Values from experiment

- PbS (galena, 298 K): elastic constant C12 (experimental) 28.9 GPa
- RbBr (295 K): elastic constant C12 (experimental) 5 GPa
- Ni (298 K): elastic constant C12 (experimental) 150 GPa
- MnO (300 K): elastic constant C12 (experimental) 111.8 GPa
- Bi12GeO20 (I23, 300 K): elastic constant C12 (experimental) 29.42 GPa
- SrSO4 (celestite, 298 K): elastic constant C12 (experimental) 77.3 GPa
- Zr (P63/mmc, hcp, 1073 K): elastic constant C12 (experimental) 83.8 GPa
- CsBr (Pm-3m, CsCl structure, adiabatic, 4.2 K): elastic constant C12 (experimental) 10.35 GPa